Values from experiment

| compound | density [g/cm³], experimental |
|---|---|
| Eu (298 K) | 5.2 |